Laboratory data

When GdNi2 (Fd-3m, MgCu2 type, Debye fit above the Curie point, corrected for 5 at.% oxide, calorimetric) is measured, the Debye temperature is 245 K.

Researchers measured Ag (from Bloch-Gruneisen description of resistivity, resistivity) and found that its Debye temperature is 223 K.

When H2O (ice) is measured, the Debye temperature is 315 K.

When Al (from Debye-Waller factor, diffraction, 300 K) is measured, the Debye temperature is 402 K.

Researchers measured Mg (hexagonal) and found that its Debye temperature is 318 K.

Researchers measured Ni67Al25Co8 (Leibfried method, elastic) and found that its Debye temperature is 379 K.

Researchers measured Ni (polycrystal, from room-temperature elastic constants, elastic, 298 K) and found that its Debye temperature is 435 K.

When Ba8Ga16Ge30 (p-type, diffraction) is measured, the Debye temperature is 267 K.

When Pt (low-temperature value, T < theta/100, calorimetric) is measured, the Debye temperature is 240 K.

When Pb (from heat capacity at T near half the Debye temperature, calorimetric) is measured, the Debye temperature is 86 K.

Researchers measured Cr2AlC (211 MAX phase, calorimetric) and found that its Debye temperature is 673 K.

Researchers measured Ta (cubic, elastic, 0 K) and found that its Debye temperature is 263.77 K.